| Compound | $E_g$ (eV) |
|---|---|
| RbBiGeS4 | 2.23 |
| TaSSe | 0 |